Measured properties

Task: give the experimental result for PbZr0.4Ti0.6O3 (film, at zero field, epitaxial film, mostly c-axis oriented, along c).
Answer: static permittivity 170

Task: give the experimental result for BaTiO3 (film, DC sputtered on Pt).
Answer: static permittivity 1700

Q: What static permittivity has been measured for Na0.88Bi0.12Nb0.88Zn0.06Zr0.06O3 (ceramic)?
A: 1000.

Q: What static permittivity has been measured for B (R-3m, β-rhombohedral)?
A: 10.6.

Task: give the experimental result for C (diamond, at 1 MHz, 298 K).
Answer: static permittivity 5.5

Task: give the experimental result for K0.475Na0.475Li0.05NbO3 (Bridgman grown).
Answer: static permittivity 185

Q: What static permittivity has been measured for InSb (from infrared data, 4 K)?
A: 17.88.

Q: What static permittivity has been measured for La0.9Nd0.1NbO4 (ceramic, microwave dielectric ceramic)?
A: 20.

Q: What static permittivity has been measured for Ca0.8Sm0.1333TiO3 (ceramic, microwave frequency)?
A: 119.

Q: What static permittivity has been measured for Al2O3 (sapphire, approximate, microwave substrate)?
A: 10.

Task: give the experimental result for SiO2 (quartz, along y).
Answer: static permittivity 4.58

Q: What static permittivity has been measured for BaTiO3 (typical value for poled transducer material)?
A: 1700.

Task: give the experimental result for Bi6Zn2Ta4O21 (ceramic, approximate, at microwave frequency).
Answer: static permittivity 60

Task: give the experimental result for PrAlO3 (rhombohedral).
Answer: static permittivity 25

Task: give the experimental result for LiTaO3 (in the basal plane, 300 K).
Answer: static permittivity 41.4

Q: What static permittivity has been measured for (Pb0.5Ca0.5)0.95Nd0.05(Fe0.5Nb0.5)O3 (ceramic, at microwave frequency)?
A: 100.